Reported measurements

compound, source, Debye temperature [K]
"Cu2O (cuprite, low-temperature limit)", lab-measured, 185
BaF2, lab-measured, 282